Researchers measured Si (derived from measured elastic constants, along [111]) and found that its Young's modulus is 188 GPa. Researchers measured Mg (polycrystal, forged, 99.95% pure, 293 K) and found that its Young's modulus is 45 GPa. When W2C is measured, the Young's modulus is 427 GPa. Researchers measured Pd and found that its Young's modulus is 126 GPa. When Au (film, electrodeposit from cyanide bath, about 300 nm grains, fine pores, 298 K) is measured, the Young's modulus is 73 GPa. Researchers measured Pb (approximate value) and found that its Young's modulus is 16 GPa. Researchers measured Mo (bcc, 1273 K) and found that its Young's modulus is 269 GPa. Researchers measured Si3N4 (ceramic, engineering ceramic, density 3275 kg/m3, 298 K) and found that its Young's modulus is 315 GPa. Researchers measured Fe (bcc) and found that its Young's modulus is 208 GPa. Researchers measured Cu (fcc) and found that its Young's modulus is 128 GPa. Researchers measured Lu2O3 (ceramic) and found that its Young's modulus is 178 GPa. Researchers measured Co (hcp) and found that its Young's modulus is 207 GPa. Researchers measured Si3N4 (ceramic, 1260 K) and found that its Young's modulus is 300 GPa. Researchers measured Ag0.5Pd0.5 and found that its Young's modulus is 137 GPa. Researchers measured SiC (α, whisker, along whisker axis) and found that its Young's modulus is 482 GPa. Researchers measured ZrB2 (polycrystal value derived from single-crystal data, 1273 K) and found that its Young's modulus is 490 GPa. Researchers measured TiB2 and found that its Young's modulus is 530 GPa. Researchers measured Gd2O3 (polycrystal, monoclinic, zero porosity, read from graph, 293 K) and found that its Young's modulus is 150 GPa. Researchers measured Si3N4 (ceramic, bearing ball) and found that its Young's modulus is 294 GPa. When Fe (Im-3m, bcc, along [100], 298 K) is measured, the Young's modulus is 131 GPa. When Al (approximate typical value) is measured, the Young's modulus is 70 GPa. When Cd (polycrystal) is measured, the Young's modulus is 50 GPa. Researchers measured SiO2 (amorphous, silica glass of optical fibre) and found that its Young's modulus is 73 GPa. When SiC (ceramic, sintered with Al2O3 additive, commercial beta-SiC powder, 1673 K) is measured, the Young's modulus is 376 GPa. Researchers measured SiO2 (amorphous, fused quartz, 293 K) and found that its Young's modulus is 73 GPa. Researchers measured ZnSe (polycrystal, hot-pressed Irtran, 298 K) and found that its Young's modulus is 71 GPa. Researchers measured UN (293 K) and found that its Young's modulus is 262 GPa. When Mo (commercial purity, 298 K) is measured, the Young's modulus is 320 GPa. When Si (film, polysilicon, 10 um thick) is measured, the Young's modulus is 167 GPa. When Si (crystal with (111) cleavage plane) is measured, the Young's modulus is 170 GPa. Researchers measured Y0.214Zr0.786O1.893 (cubic stabilized zirconia, 20 wt% Y2O3) and found that its Young's modulus is 233 GPa. Researchers measured Au (polycrystal, fcc, drawn fibre, 25 um diameter, tensile) and found that its Young's modulus is 80 GPa.